Experimental results

- MgGa2O4 (Fd-3m, spinel): unit cell (lab-measured) a = 8.28 Å
- Ce12Ga4Sb23 (orthorhombic): unit cell (lab-measured) a = 4.31 Å, b = 19.51 Å, c = 26.67 Å
- Cu2SnS3 (ZnS type): unit cell (lab-measured) a = 5.43 Å
- NaFeP2O7 (II (high temperature)): unit cell (lab-measured) b = 7.91 Å, c = 9.57 Å
- FeAl3 (monoclinic): unit cell (lab-measured) a = 15.51 Å, b = 8.07 Å, c = 12.47 Å
- LaPt2Ge2: unit cell (lab-measured) a = 10.04 Å, b = 4.51 Å, c = 8.99 Å
- PbS (Fm-3m, rocksalt (B1)): unit cell (lab-measured) a = 5.93 Å
- Fe1.36Mg0.64SiO4 (olivine): unit cell (lab-measured) a = 4.79 Å, b = 10.33 Å, c = 6.06 Å
- NaY(SO4)2(H2O) (P3221): unit cell (lab-measured) a = 6.82 Å, c = 12.71 Å
- FeO (cF8): unit cell (lab-measured) a = 4.31 Å
- SiO2 (α-quartz, natural mineral): unit cell (lab-measured) a = 4.91 Å, c = 5.37 Å
- BaNiF4 (BaZnF4 type): unit cell (lab-measured) a = 5.8 Å, b = 14.46 Å, c = 4.15 Å
- La0.67Ca0.33MnO3 (orthorhombic): unit cell (lab-measured) a = 5.46 Å, b = 5.45 Å, c = 7.71 Å
- Ba8Zn2.1Ge41.5 (Pm-3n, type-I clathrate, 2.4 framework vacancies per formula, 298 K): unit cell (lab-measured) a = 10.68 Å
- NaAlSi3O8 (albite): unit cell (lab-measured) a = 8.16 Å, b = 12.87 Å
- ZnSnP2 (I-42d, chalcopyrite, ordered): unit cell (lab-measured) a = 5.65 Å, c = 11.3 Å